Measured properties

PrAlO3 (perovskite, at microwave frequency) | lab-measured | static permittivity 23.2
SrTiO3 (0.5 mm plate used as gate dielectric) | lab-measured | static permittivity 300